Laboratory data

Cu (polycrystal, oxygen-free high-conductivity copper, 99.95%, 298 K) by measurement -> linear thermal expansion coefficient 15.4 10⁻⁶/K
TaC (cubic) by measurement -> linear thermal expansion coefficient 7.09 10⁻⁶/K
B4C (298 to 1773 K) by measurement -> linear thermal expansion coefficient 6.02 10⁻⁶/K
TiO2 (P42/mnm, rutile, along c, 299 to 728 K) by measurement -> linear thermal expansion coefficient 10.5 10⁻⁶/K
Pb (99.73+% purity, 290 to 373 K) by measurement -> linear thermal expansion coefficient 29.3 10⁻⁶/K
Cu (473 K) by measurement -> linear thermal expansion coefficient 17 10⁻⁶/K
CaWO4 (along a) by measurement -> linear thermal expansion coefficient 13.7 10⁻⁶/K
ZrW2O8 (Pa-3, cubic Pa3, 430 to 1050 K) by measurement -> linear thermal expansion coefficient -5.5 10⁻⁶/K
ThGeO4 (I41/a, α, scheelite, along a, 293 to 793 K) by measurement -> linear thermal expansion coefficient 3.1 10⁻⁶/K
EuF2 (Fm-3m, CaF2 structure, 298 K) by measurement -> linear thermal expansion coefficient 15.2 10⁻⁶/K
Y2W3O12 (orthorhombic, along a, 323 to 973 K) by measurement -> linear thermal expansion coefficient -3.42 10⁻⁶/K
ZrV2O7 (ceramic, 170 to 340 K) by measurement -> linear thermal expansion coefficient 15.89 10⁻⁶/K
CeC2 (I4/mmm, CaC2 type, along a, 5 to 297 K) by measurement -> linear thermal expansion coefficient 3 10⁻⁶/K
Sn (gray, 215 K) by measurement -> linear thermal expansion coefficient 5.3 10⁻⁶/K
Pd (673 K) by measurement -> linear thermal expansion coefficient 12.6 10⁻⁶/K
Ta2AlC (polycrystal, 211 MAX phase) by measurement -> linear thermal expansion coefficient 8 10⁻⁶/K
Zr5Si3 by measurement -> linear thermal expansion coefficient 8.1 10⁻⁶/K
Pt (273 to 323 K) by measurement -> linear thermal expansion coefficient 8.89 10⁻⁶/K
Y (polycrystal, hcp, typical values, averaged from single-crystal data, 100 K) by measurement -> linear thermal expansion coefficient 10.2 10⁻⁶/K
Ti (Im-3m, bcc, high-temperature bcc phase) by measurement -> linear thermal expansion coefficient 10.9 10⁻⁶/K
CsCl (Pm-3m, CsCl structure, 300 K) by measurement -> linear thermal expansion coefficient 46.6 10⁻⁶/K
LiF by measurement -> linear thermal expansion coefficient 35 10⁻⁶/K
CrO2 (P42/mnm, rutile, in the basal plane, 298 K) by measurement -> linear thermal expansion coefficient 18.7 10⁻⁶/K
Sn (293 K) by measurement -> linear thermal expansion coefficient 23.4 10⁻⁶/K
Co (polycrystal, sintered) by measurement -> linear thermal expansion coefficient 12.2 10⁻⁶/K
HgTe by measurement -> linear thermal expansion coefficient 4 10⁻⁶/K
Al2O3 (ceramic, 99.9% pure, 298 to 773 K) by measurement -> linear thermal expansion coefficient 7.4 10⁻⁶/K
Ir (293 K) by measurement -> linear thermal expansion coefficient 6.84 10⁻⁶/K
MoSi2 (mean from room temperature to an upper limit within 1205-1508 C) by measurement -> linear thermal expansion coefficient 9 10⁻⁶/K
CdTe (300 K) by measurement -> linear thermal expansion coefficient 5 10⁻⁶/K
Be (polycrystal, hcp, unworked, isostatically pressed powder metallurgy metal, 278 to 333 K) by measurement -> linear thermal expansion coefficient 11.4 10⁻⁶/K
Ge (100 K) by measurement -> linear thermal expansion coefficient 2.3 10⁻⁶/K